Laboratory data

## La0.8Sr0.2MnO3
Measured results
linear thermal expansion coefficient: 11.7 10⁻⁶/K

## WC (773 K)
Measured results
linear thermal expansion coefficient: 4.7 10⁻⁶/K

## SiO2 (α-quartz, in the basal plane, 273 to 391 K)
Measured results
linear thermal expansion coefficient: 14.2 10⁻⁶/K

## MgCr2O4 (picrochromite, 373 to 1473 K)
Measured results
linear thermal expansion coefficient: 8.19 10⁻⁶/K

## Ta2N (300 to 1273 K)
Measured results
linear thermal expansion coefficient: 5.2 10⁻⁶/K

## SiC (ceramic, sintered, 273 to 1773 K)
Measured results
linear thermal expansion coefficient: 4.9 10⁻⁶/K

## Cu (83 to 273 K)
Measured results
linear thermal expansion coefficient: 13.95 10⁻⁶/K

## Al2O3 (R-3c, sapphire, rod axis 59 degrees from c-axis; relative to length at 293 K, along 59° from c, 293 K)
Measured results
linear thermal expansion coefficient: 5.38 10⁻⁶/K

## Co (α (hcp), 273 to 373 K)
Measured results
linear thermal expansion coefficient: 13 10⁻⁶/K

## NaF (293 K)
Measured results
linear thermal expansion coefficient: 31.7 10⁻⁶/K

## ZrO2 (ceramic, structural ceramic)
Measured results
linear thermal expansion coefficient: 10.5 10⁻⁶/K

## Al2O3 (along c, 323 K)
Measured results
linear thermal expansion coefficient: 6.7 10⁻⁶/K

## La0.6Sr0.2Co0.2Fe0.8O3 (A-site deficient, oxygen nonstoichiometric, 973 K)
Measured results
linear thermal expansion coefficient: 13.8 10⁻⁶/K

## KGd(WO4)2 (C2/c, along g)
Measured results
linear thermal expansion coefficient: 17 10⁻⁶/K

## Ni (298 to 373 K)
Measured results
linear thermal expansion coefficient: 12.9 10⁻⁶/K

## ScYbMo3O12 (macroscopic (bulk body) expansion, not intrinsic lattice value)
Measured results
linear thermal expansion coefficient: -5 10⁻⁶/K